Reported measurements

composition & method & activation energy of diffusion [eV] \\
\hline
Th (for H, 573 to 1173 K) & experiment & 0.42 \\
GaAs (for As) & experiment & 3 \\
Ca0.96Na0.04Al1.96Si2.04O8 (plagioclase, in air, for Sr) & experiment & 2.7673 \\
TiN (film, dc magnetron sputtered 50 nm film, for In) & experiment & 2.5 \\
Au5Al2 (approximate, from intermetallic layer growth; techniques not mutually consistent, for Al, 594 to 672 K) & experiment & 0.94 \\
AgI (α, for Cu) & experiment & 0.09757 \\
TiH1.90 (cubic fcc, for H, 270 to 660 K) & experiment & 0.51 \\
ZnO (Na-implanted, trap-limited diffusion, for Na) & experiment & 1.7 \\
Mg (self-diffusion, approximate, for Mg) & experiment & 1.4 \\
Ge (combined data cover 730-930 C, for Ge) & experiment & 3.02 \\
InSb (polycrystal, for Zn, 663 to 785 K) & experiment & 0.85 \\
Ta (dilute limit, above 250 K, for H) & experiment & 0.136 \\
KCl (saturation value, fully associated complexes, for Pb, 502 to 747 K) & experiment & 1.01 \\
SiO2 (amorphous, film, 30Si implanted in excess into isotopically pure oxide, for Si) & experiment & 4.74 \\
NaAl11O17 (β-alumina, for O, in the basal plane, 623 to 771 K) & experiment & 1.1 \\
Al (chemical diffusion from 0.84 at.% Zn alloy, for Zn, 688 to 828 K) & experiment & 1.2055 \\
Si (Al-implanted float-zone Si, reproduces measured carrier profiles, for Al) & experiment & 3.44 \\
V (Im-3m, bcc, for C) & experiment & 1.1834 \\
CaO (extrinsic, doped with 0.001% Al, for Ca) & experiment & 1.5 \\
GaAs (for Au) & experiment & 2.64 \\
Mg (P63/mmc, hcp, for Mg) & experiment & 1.3963 \\
Ge (pure, compiled from three investigations, for Ge) & experiment & 2.99 \\
ZnO (P63mc, wurtzite, for Zn, along c) & experiment & 1.78 \\
Zn (various values reported, for Zn) & experiment & 0.95 \\
Si (for Fe) & experiment & 0.67 \\
W (3He, interstitial diffusion, for He, 90 to 110 K) & experiment & 0.28 \\
Bi2Se3 (for Se, 633 to 813 K) & experiment & 2.17 \\
SiO2 (amorphous, approximate value, 30Si tracer, for Si, 1383 to 1683 K) & experiment & 6 \\
ZrNaH(PO4)2(H2O) (powder, self-diffusion, for Na) & experiment & 0.22 \\
Fe (Fm-3m, γ, fcc, interstitial, for C) & experiment & 1.5339 \\
Cu (substitutional impurity, for Zn) & experiment & 2 \\
Si (for Ga) & experiment & 3.48 \\